compound	linear thermal expansion coefficient (experimental) [10⁻⁶/K]
SiO2 (amorphous, fused silica, annealed, smoothed fit to measurements, 80 K)	-0.7
Cu (293 to 373 K)	17.3